Experiments find that Sr2Bi4Ti5O18 (ceramic, 0.4 wt% MnCO3 doped, ordinarily fired, nonoriented) has a piezoelectric coefficient d33 of 26 pC/N.

Experiments find that Pb(Zn0.3067Nb0.6133Ti0.08)O3 ([001]-poled, along [001]) has a piezoelectric coefficient d33 of 2890 pC/N.

Experiments find that Ba0.917Ca0.083TiO3 (ceramic, poled, low signal, 298 K) has a piezoelectric coefficient d33 of 149 pC/N.

Experiments find that PbZr0.45Ti0.55O3 (ceramic, poled) has a piezoelectric coefficient d33 of 140 pC/N.